By experiment, one obtains for Ge (impurity concentration 1e18 cm-3, 300 K) an electron mobility of 1800 cm²/(V s).